{"formula": "TlYTe2 (monoclinic)", "source": "measured", "unit cell": "a = 7.68 Å, b = 17.51 Å, c = 4.3 Å"}
{"formula": "PtF4 (powder, monoclinic, gamma = 92.02 deg, c unique)", "source": "measured", "unit cell": "a = 6.68 Å, b = 6.68 Å, c = 5.71 Å"}
{"formula": "Sm2CuO4 (I4/mmm, T')", "source": "measured", "unit cell": "a = 3.909 Å"}
{"formula": "EuRu2Ge2 (I4/mmm, CeAl2Ga2 type)", "source": "measured", "unit cell": "a = 4.276 Å, c = 10.204 Å"}
{"formula": "U2AlCo2 (P4/mbm, U3Si2 type)", "source": "measured", "unit cell": "a = 7.091 Å, c = 3.461 Å"}
{"formula": "(SnSe)1.15(V1.14Se2)2 (film, SnSe sublattice of misfit layer compound)", "source": "measured", "unit cell": "a = 5.942 Å"}
{"formula": "In4Ni7 (low-temperature, mP22)", "source": "measured", "unit cell": "a = 7.4 Å, b = 4.26 Å, c = 10.46 Å"}
{"formula": "CoSb2 (arsenopyrite, 298 K)", "source": "measured", "unit cell": "c = 6.55 Å"}